| formula | bond length [Å], lab-measured |
|---|---|
| PbSe (Fm-3m, rocksalt, for Pb-Se) | 3.1 |
| Hg2AlF5(H2O)2 (I4cm, for Hg-O) | 2.1 |
| PbSO4 (anglesite, mean over SO4 tetrahedron, for S-O) | 1.5 |
| IrAs3 (Im-3, skutterudite, shorter edge of anion ring, for As-As, 298 K) | 2.5 |
| Dy14(C2)2O2I24 (P-1, shortest Dy-I distance, for Dy-I, 293 K) | 3 |
| Na2Zn3(Re6Se8(CN)6)2(H2O)24 (mean distance, for C-N) | 1.2 |
| La0.7Sr0.3Mn0.9Zr0.1O3 (for Mn-O, 298 K) | 2 |
| CuGaSe2 (I-42d, chalcopyrite, for Cu-Se) | 2.4 |